{"formula": "K0.4365Na0.5335Li0.03Nb0.8Ta0.2O3 (ceramic, poled, sintered 1120 C 8 h)", "source": "lab-measured", "piezoelectric coefficient d33 [pC/N]": 233}
{"formula": "Pb0.94Sr0.05La0.01(Zr0.56Ti0.44)O3 (ceramic, perovskite, poled, 97-98% dense)", "source": "lab-measured", "piezoelectric coefficient d33 [pC/N]": 560}
{"formula": "Na0.52K0.4375Li0.0425Nb0.9175Sb0.04Ta0.0425O3 (ceramic)", "source": "lab-measured", "piezoelectric coefficient d33 [pC/N]": 310}
{"formula": "Na0.376Bi0.376Ba0.048Sr0.2TiO3 (ceramic, perovskite, poled ceramic, 298 K)", "source": "lab-measured", "piezoelectric coefficient d33 [pC/N]": 32}
{"formula": "SrBi4Ti4O15 (ceramic, orthorhombic Aurivillius, sol-gel ceramic, 96% dense)", "source": "lab-measured", "piezoelectric coefficient d33 [pC/N]": 16}
{"formula": "K0.5Na0.5NbO3", "source": "lab-measured", "piezoelectric coefficient d33 [pC/N]": 132}
{"formula": "BaTiO3 (tetragonal, poled multidomain, 90° domain size 100 um, along [111], 298 K)", "source": "lab-measured", "piezoelectric coefficient d33 [pC/N]": 235}
{"formula": "PbTi0.4116Zr0.5194V0.049Cd0.01W0.01O3 (ceramic, poled)", "source": "lab-measured", "piezoelectric coefficient d33 [pC/N]": 190}
{"formula": "Bi4Ti2.9W0.05Nb0.05O12 (ceramic)", "source": "lab-measured", "piezoelectric coefficient d33 [pC/N]": 22.8}
{"formula": "BaTiO3 (orthorhombic, engineered domain configuration, [001]c poled, high field over 20 kV/cm, maximum vs temperature, along [001], 273 K)", "source": "lab-measured", "piezoelectric coefficient d33 [pC/N]": 500}
{"formula": "BaTiO3 (ceramic, Li-doped)", "source": "lab-measured", "piezoelectric coefficient d33 [pC/N]": 260}
{"formula": "K0.475Na0.475Li0.05NbO3 (Bridgman grown)", "source": "lab-measured", "piezoelectric coefficient d33 [pC/N]": 405}
{"formula": "((Bi0.5Na0.5TiO3)0.94(Bi0.5Ag0.5TiO3)0.06)0.94(BaTiO3)0.06", "source": "lab-measured", "piezoelectric coefficient d33 [pC/N]": 168}
{"formula": "SrBi4Ti4O15 (ceramic, poled, before annealing, 298 K)", "source": "lab-measured", "piezoelectric coefficient d33 [pC/N]": 10}
{"formula": "PbNb2O6 (ceramic, poled piezoelectric ceramic)", "source": "lab-measured", "piezoelectric coefficient d33 [pC/N]": 85}
{"formula": "Pb0.9Ba0.1Mg0.3Nb0.6Ti0.1O3 (ceramic)", "source": "lab-measured", "piezoelectric coefficient d33 [pC/N]": 210}
{"formula": "K0.40Na0.60Ta0.41Nb0.59O3 (along [100])", "source": "lab-measured", "piezoelectric coefficient d33 [pC/N]": 560}
{"formula": "Bi0.4852Na0.426K0.0592Ba0.0296TiO3 (ceramic, perovskite, poled)", "source": "lab-measured", "piezoelectric coefficient d33 [pC/N]": 190}
{"formula": "ZnS (hexagonal 6 mm, 298 K)", "source": "lab-measured", "piezoelectric coefficient d33 [pC/N]": 3.23}
{"formula": "K0.475Na0.475Li0.05NbO3", "source": "lab-measured", "piezoelectric coefficient d33 [pC/N]": 83.1}
{"formula": "Na0.5Bi4.5Ti4O15 (ceramic, 0.1 Mn-doped, ordinarily fired)", "source": "lab-measured", "piezoelectric coefficient d33 [pC/N]": 15.6}
{"formula": "Bi0.47Na0.47Ba0.06TiO3 (ceramic, 001-textured 96%, Bi4Ti3O12 template)", "source": "lab-measured", "piezoelectric coefficient d33 [pC/N]": 241}
{"formula": "BaTiO3", "source": "lab-measured", "piezoelectric coefficient d33 [pC/N]": 133}
{"formula": "BaTiO3 ([111]-poled, engineered domains, neutral walls, domain size 60 um, along [111])", "source": "lab-measured", "piezoelectric coefficient d33 [pC/N]": 241}